{"formula": "Ca2SiO4 (P21/c, at 589 nm, β (larnite), monoclinic, greatest principal value)", "source": "measured", "refractive index": 1.7}
{"formula": "CdS (hexagonal 6mm, along c)", "source": "measured", "refractive index": 2.5}
{"formula": "Ca2B6O11(H2O)13 (at 589 nm, inyoite, middle principal value)", "source": "measured", "refractive index": 1.5}
{"formula": "LiI (long-wavelength limit, n infinity)", "source": "measured", "refractive index": 1.9}